{"formula": "S (rhombic α)", "source": "measured", "density [g/cm³]": 2.1}
{"formula": "Sb2O3", "source": "measured", "density [g/cm³]": 5.8}